Reported measurements

CrFe (P42/mnm, σ) by measurement -> unit cell c = 4.544 Å
CuAl2 (θ′ (tetragonal), semi-coherent precipitate in Al matrix) by measurement -> unit cell a = 4.04 Å, c = 5.8 Å
EuBa2Cu3O6.54 (tetragonal, annealed in vacuum) by measurement -> unit cell a = 3.883 Å, c = 11.814 Å
Ca1.5Pr0.5MnO4 (tetragonal) by measurement -> unit cell a = 3.796 Å, c = 11.84 Å
Mg7Zn3 (approximate, slightly distorted cubic cell) by measurement -> unit cell a = 14 Å
Se (β-Se monoclinic) by measurement -> unit cell a = 12.85 Å, b = 8.07 Å, c = 9.31 Å
Cu26Nb2Sn6S32 (polycrystal, cubic, hot-pressed sintered compact) by measurement -> unit cell a = 10.872 Å
CaLa0.5Nb0.5O3 (monoclinic perovskite) by measurement -> unit cell a = 4.07 Å, b = 4.07 Å, c = 4.07 Å
Cu2HgSiS4 (orthorhombic) by measurement -> unit cell b = 6.478 Å
La0.6Sr0.4Fe0.2Mn0.8O3 (R-3c, powder, rhombohedral perovskite) by measurement -> unit cell a = 5.495 Å, c = 13.366 Å
Ba2MgF6 (I422, Bi2NbO5F type) by measurement -> unit cell a = 4.043 Å, c = 16.515 Å
PdF2 (cubic, distorted fluorite type, 293 K) by measurement -> unit cell a = 5.322 Å
NaBr(H2O)2 (monoclinic) by measurement -> unit cell c = 6.51 Å
Co3(AsO4)2(H2O)8 (erythrite) by measurement -> unit cell a = 10.205 Å, b = 13.367 Å, c = 4.74 Å
Fe1.21Ni1.44Te2 (R3m, high-temperature rhombohedral (Fe,Ni)3Te2(h)) by measurement -> unit cell a = 3.976 Å, c = 20.52 Å
CsOH (Fm-3m, powder, cubic NaCl-type, 503 K) by measurement -> unit cell a = 6.427 Å
FeMnNb (P63/mmc, powder, C14, nominal composition, second phase present) by measurement -> unit cell a = 4.881 Å, c = 7.972 Å
LiNdP4O12 (monoclinic, alternative cell with beta 143.62 deg) by measurement -> unit cell a = 16.45 Å, b = 7.07 Å, c = 13.25 Å
Co (P63/mmc, hcp, grains in Co10Cu90 glass-coated microwire) by measurement -> unit cell a = 2.51 Å, c = 4.07 Å
Tl2Ba2CaCu2O8 (I4/mmm, Tl2212) by measurement -> unit cell a = 3.854 Å
KNbO3 (orthorhombic) by measurement -> unit cell a = 5.695 Å, b = 5.721 Å, c = 3.974 Å
SrB2O4 (III (orthorhombic)) by measurement -> unit cell a = 12.426 Å, b = 6.418 Å, c = 11.412 Å
Ag3AsS3 (xanthoconite, A2/a setting) by measurement -> unit cell a = 16.98 Å, b = 6.21 Å, c = 11.99 Å
EuCl2 (PbCl2 type) by measurement -> unit cell a = 8.965 Å, b = 7.533 Å, c = 4.511 Å
Eu4As2S (I-43d, anti-Th3P4 type) by measurement -> unit cell a = 9.199 Å
V2O5 (orthorhombic) by measurement -> unit cell b = 11.519 Å, c = 3.564 Å
Ti2AlN (hexagonal H phase, 1073 K) by measurement -> unit cell a = 3.009 Å
ZnGa2S4 (defect chalcopyrite, structure assignment marked uncertain, 298 K) by measurement -> unit cell a = 5.274 Å, c = 10.44 Å
CdIn2O4 (Fd-3m, powder, spinel) by measurement -> unit cell a = 9.166 Å
Na2Pt(CN)4(H2O)3 (triclinic) by measurement -> unit cell a = 15.43 Å, b = 9.05 Å, c = 7.34 Å
CaTiO3 (perovskite, distorted perovskite, multiple cell) by measurement -> unit cell a = 7.65 Å, b = 7.65 Å, c = 7.65 Å
PdC0.13 (Pd-C solid solution, highest carbon content) by measurement -> unit cell a = 3.992 Å